Laboratory data

## Ba0.82Sr0.03Ca0.15Zr0.1Ti0.9O3 (ceramic)
Experimental results
ferroelectric Curie temperature: 84 °C

## KH2PO4 (tetragonal)
Experimental results
ferroelectric Curie temperature: -151 °C

## LiNbO3 (undoped)
Experimental results
ferroelectric Curie temperature: 1150 °C

## KNbO3 (perovskite, cubic to tetragonal transition, approximate)
Experimental results
ferroelectric Curie temperature: 418 °C

## Pb0.92La0.08(Zr0.4Ti0.6)0.98O3 (ceramic, temperature of maximum permittivity)
Experimental results
ferroelectric Curie temperature: 245 °C

## BaTiO3 (perovskite, approximate, cubic to tetragonal on cooling)
Experimental results
ferroelectric Curie temperature: 115 °C